Values from experiment

composition & method & Pockels coefficient [pm/V] \\
\hline
SiO2 (α-quartz, r41) & experiment & 0.19 \\
NH4H2PO4 (at 633 nm, r63, 298 K) & experiment & 8.5 \\
CsH2AsO4 (at 700 nm, tetragonal, r63, unclamped) & experiment & 19.1 \\
CuGaS2 (at 633 nm, tetragonal, r41, unclamped) & experiment & 1.76 \\
Bi12SiO20 (at 515 nm, r41) & experiment & 5 \\
BaB2O4 (at 632.8 nm, β, r22, unclamped, 298 K) & experiment & 2.2 \\
KH2PO4 (at 633 nm, tetragonal paraelectric, r63, unclamped, 298 K) & experiment & 10.3 \\
ZnTe (at 633 nm, r41, high frequency, clamped) & experiment & 4.3 \\
InP (at 1064 nm, r41, unclamped) & experiment & -1.32 \\
GaAs (F-43m, at 1150 nm, zincblende, r41, unclamped) & experiment & -1.43 \\
LiNbO3 (at 1000 nm, r33) & experiment & 30.8 \\
ZnS (P63mc, at 630 nm, wurtzite, r13, clamped, magnitude, sign opposite to r33) & experiment & 0.92 \\